When W is measured, the cohesive energy is 9 eV per atom.

Researchers measured V (enthalpy of sublimation at 298 K, 298 K) and found that its cohesive energy is 5.3 eV per atom.

Researchers measured Rb (Im-3m, bcc, enthalpy of sublimation) and found that its cohesive energy is 0.89 eV per atom.

Researchers measured Sm (heat of sublimation at 298 K, 298 K) and found that its cohesive energy is 2.2 eV per atom.

When RbF (Fm-3m, NaCl structure) is measured, the cohesive energy is 3.8 eV per atom.

When K2O (0 K) is measured, the cohesive energy is 2.7 eV per atom.

When K2O is measured, the cohesive energy is 2.7 eV per atom.